Reported measurements

When CrO2 (one of two values found, for Cr) is measured, the hyperfine field is 111 kOe.
When FeCr2S4 (normal spinel, tetrahedral A site, for Fe, 61 K) is measured, the hyperfine field is 203 kOe.
When Fe4N (corner Fe_A site, for Fe, 298 K) is measured, the hyperfine field is 345 kOe.
Researchers measured Fe0.65Mn0.35 (γ, approximate average at dilute 119Sn impurity (1 at.%), for Sn, 0 K) and found that its hyperfine field is 175 kOe.
Researchers measured Fe1.05Te (Fe1/1 site, first coordination sphere of excess Fe, for Fe, 4.2 K) and found that its hyperfine field is 162 kOe.
When FeCl2(H2O)4 (component along local z axis, for Fe) is measured, the hyperfine field is 266 kOe.
When NiFe0.5Cr1.5O4 (polycrystal, spinel, tetrahedral A site, average field, annealed at 600 C, for Ni) is measured, the hyperfine field is 631 kOe.
When Fe2O3 (powder, maghemite, A (tetrahedral) site, for Fe, 450 K) is measured, the hyperfine field is 476 kOe.
Researchers measured YFe2 (amorphous, average over Fe sites, extrapolated to 0 K, for Fe) and found that its hyperfine field is 233 kOe.
Researchers measured Fe79Pd1B20 (amorphous, most probable field, low temperature (80 K or below), for Fe) and found that its hyperfine field is 285 kOe.
When Fe2O3 (R-3c, hematite (α), without Morin transition, for Fe, 77 K) is measured, the hyperfine field is 535 kOe.
When Fe2O3 (hematite, for Fe, 300 K) is measured, the hyperfine field is 518 kOe.